compound, source, superconducting temperature [K]
Al (bulk value), measured, 1.2
"FeSe (monolayer, monolayer on BaTiO3/KTaO3, gap-closing temperature)", measured, 75
"Ho1.2Mo6S8 (R-3, Chevrel phase)", measured, 2.2
LaPtBN (synthesized at high pressure), measured, 6.7
"NbSe2 (2H, bulk, zero field, approximate)", measured, 7
"NbN (film, ultrathin (about 5 nm) sputtered film on Si, deposited at 400 C)", measured, 9.9
"ErBa2Cu3O7 (ceramic, unirradiated)", measured, 93
"Ba2La0.5Y0.5Cu3O7 (orthorhombic 1-2-3 perovskite, transition midpoint; oxygen content printed as 6+x, O7 nominal)", measured, 87
"Ba2Ca2Cu5O10 (Cu-2223, highest reported, optimized doping, nominal oxygen content)", measured, 67
"Ba4Y2Cu7O14 (Cmmm, approximate; oxygen content 14+delta)", measured, 40
"La1.85Sr0.15CuO4 (maximum vs doping, x approx 0.15)", measured, 39
"HgBa2CaCu2O6 (film, Hg-1212, end of transition, on (100) SrTiO3)", measured, 121
"Ba2Ca3Cu4CO3O8 (film, zero resistance, PLD film on LaAlO3)", measured, 58
"Mo0.7Re0.3 (Im-3m, bcc)", measured, 11
NdFeAsO0.89F0.11 (approximate value), measured, 52
"YBa2Cu3O7 (bulk, optimally hole-doped)", measured, 90